Measured properties

## Ge (radiation defect, 1 MeV electron irradiation, for interstitial)
Experimental results
defect level above the valence band: 0.42 eV

## GaAs (acceptor, complex center, for Si)
Experimental results
defect level above the valence band: 0.1 eV